[experimental] Mg (printed as specific gravity, 293 K): density = 1.75 g/cm³
[experimental] Ca3Si(OH)6(CO3)(SO4)(H2O)12 (thaumasite, calculated from X-ray cell, 180 K): density = 1.89 g/cm³
[experimental] Si3N4 (ceramic, typical value, zero porosity): density = 3.25 g/cm³
[experimental] Y2Fe14B (X-ray density): density = 7 g/cm³
[experimental] Al2O3 (α, true density, 99.2% pure, fused): density = 3.94 g/cm³
[experimental] Mg0.8Fe0.2SiO3 (orthorhombic pyroxene, 298 K): density = 3.354 g/cm³
[experimental] CaB6 (Pm-3m, CaB6 type): density = 2.49 g/cm³
[experimental] Nb2O5: density = 4.46 g/cm³
[experimental] Pb3Mg3TeO6(PO4)2 (P321, trigonal, X-ray density): density = 5.763 g/cm³
[experimental] TmFe11Ti (I4/mmm, ThMn12 type, theoretical density from lattice constants): density = 8.085 g/cm³
[experimental] Sc(PO3)3 (I-43d, calculated from X-ray cell): density = 2.53 g/cm³
[experimental] USi3 (cubic, theoretical density): density = 8.15 g/cm³
[experimental] TiO2 (P42/mnm, rutile, synthetic, from specific gravity): density = 4.26 g/cm³
[experimental] LiBr (cubic, 298 K): density = 3.46 g/cm³
[experimental] Pb2B2S5 (monoclinic, directly measured, not X-ray): density = 5.6 g/cm³
[experimental] Mn22.2Pd51.8P26 (amorphous): density = 8.71 g/cm³